Measured properties

Experiment gives Al2O3 a melting point of 2075 °C.
Experiments find that Na3CrCl6 has a melting point of 610 °C.
Experiments find that TcO3F has a melting point of 18.3 °C.
Experiment gives SeOCl2 a melting point of 10.9 °C.
Experiments find that K1.46Pb3.08Bi11.46Se21 (monoclinic, congruent) has a melting point of 674 °C.
Experiments find that CuSbS2 (chalcostibite) has a melting point of 553 °C.
Experiment gives AgBiS2 (Fm-3m, α, cubic, congruent) a melting point of 801 °C.
Experiments find that Sc5Re24 (Ti5Re24 type) has a melting point of 2575 °C.
Experiment gives CaAl2O4 (monoclinic) a melting point of 1605 °C.
Experiment gives FeGaCl5 (incongruent) a melting point of 185 °C.
Experiment gives ZnS (P63mc, wurtzite) a melting point of 1765 °C.
Experiments find that Zn (P63/mmc, hcp) has a melting point of 419.5 °C.